- Si (acceptor, Si-A center, electron-irradiated n-type, for vacancy-oxygen pair): defect level below the conduction band (measured) 0.17 eV
- Si (substitutional, acceptor (0/-), activation enthalpy, for Ni): defect level below the conduction band (measured) 0.45 eV
- Si (electron-irradiated Czochralski silicon, for interstitial boron-interstitial oxygen pair (BiOi)): defect level below the conduction band (measured) 0.23 eV
- SiC (F-43m, 3C, donor, C site, for N): defect level below the conduction band (measured) 0.05 eV
- Si (singly negative charge state, n-type, proton-irradiated, for divacancy): defect level below the conduction band (measured) 0.39 eV
- Si (acceptor, <100> orthorhombic configuration, for Fe-B pair): defect level below the conduction band (measured) 0.43 eV
- Si (acceptor, (-/0), for vacancy-oxygen pair): defect level below the conduction band (measured) 0.17 eV
- Si (dominant deep level after electron irradiation, for divacancy): defect level below the conduction band (measured) 0.41 eV
- Si (E centre, for P-vacancy complex): defect level below the conduction band (measured) 0.4 eV
- SiC (P63mc, 4H, acceptor, second of two levels listed, for V): defect level below the conduction band (measured) 0.97 eV
- Si (for Na): defect level below the conduction band (measured) 0.032 eV
- GaAs (double deep donor, EL2, first level, for As antisite (As on Ga site)): defect level below the conduction band (measured) 0.75 eV